BiLi
Band-gap energy: 0 eV

LiBiO3
Band-gap energy: 1.63 eV